Researchers measured InSb (optical gap) and found that its temperature slope of the gap is -0.3 meV/K.
Researchers measured ZnSe (zincblende) and found that its temperature slope of the gap is -0.4 meV/K.
Researchers measured FeSi2 (β, direct gap, constant pressure, near room temperature, 298 K) and found that its temperature slope of the gap is -0.323 meV/K.
When ZnSe (P63mc, wurtzite) is measured, the temperature slope of the gap is -0.46 meV/K.
Researchers measured GaAs and found that its temperature slope of the gap is -0.39 meV/K.
When TiO2 (P42/mnm, rutile, high-temperature linear fit, equilibrium conductivity) is measured, the temperature slope of the gap is -0.66 meV/K.
When SiC (6H, linear fit about 300 K) is measured, the temperature slope of the gap is -0.33 meV/K.
Researchers measured BiOCl (P4/nmm, matlockite (PbFCl) type, from shift of photoconductivity maximum, photoconductivity spectrum, 95 to 293 K) and found that its temperature slope of the gap is -0.63 meV/K.
Researchers measured InSb (zincblende) and found that its temperature slope of the gap is -0.29 meV/K.
Researchers measured Ge (150 to 300 K) and found that its temperature slope of the gap is -0.4 meV/K.
Researchers measured Cu2Te (hexagonal) and found that its temperature slope of the gap is -0.3 meV/K.
Researchers measured CdSe (bulk, near and above room temperature) and found that its temperature slope of the gap is -0.28 meV/K.
When InSb (F-43m, zincblende, 100 to 300 K) is measured, the temperature slope of the gap is -0.28 meV/K.
When PbO (P4/nmm, tetragonal) is measured, the temperature slope of the gap is 0.1 meV/K.
Researchers measured AlN (from exciton line position, linear region, photoluminescence, 150 to 300 K) and found that its temperature slope of the gap is -0.53 meV/K.
Researchers measured CuInSe2 (I-42d, chalcopyrite, 77 to 330 K) and found that its temperature slope of the gap is -0.2 meV/K.
When Se (amorphous, shift of optical absorption edge, below room temperature, approximate, optical absorption) is measured, the temperature slope of the gap is -0.7 meV/K.
Researchers measured Si (indirect gap, linear region above about 200 K) and found that its temperature slope of the gap is -0.284 meV/K.
Researchers measured AlAs (indirect gap) and found that its temperature slope of the gap is -0.4 meV/K.
Researchers measured B (R-3m, β-rhombohedral) and found that its temperature slope of the gap is -0.2 meV/K.
Researchers measured Mg2Sn (Fm-3m, CaF2 type) and found that its temperature slope of the gap is -0.32 meV/K.
When Pb0.8Sn0.2Te (Fm-3m, NaCl type, 300 K) is measured, the temperature slope of the gap is 0.485 meV/K.
When NiS2 is measured, the temperature slope of the gap is -0.4 meV/K.
Researchers measured AgSbS2 (653 to 676 K) and found that its temperature slope of the gap is -0.158 meV/K.
When AgSbS2 (above 676 K) is measured, the temperature slope of the gap is -0.495 meV/K.
Researchers measured GeSe (Pnma, orthorhombic) and found that its temperature slope of the gap is -0.5 meV/K.
When CdS (linear temperature dependence) is measured, the temperature slope of the gap is -0.52 meV/K.
Researchers measured C (Fd-3m, diamond, indirect gap, 600 K) and found that its temperature slope of the gap is -0.26 meV/K.
When AlAs is measured, the temperature slope of the gap is -0.36 meV/K.
When CdSb is measured, the temperature slope of the gap is -0.54 meV/K.
Researchers measured Ag2Te (P2/m, α, monoclinic) and found that its temperature slope of the gap is -0.086 meV/K.
Researchers measured ZnS (zincblende) and found that its temperature slope of the gap is -0.46 meV/K.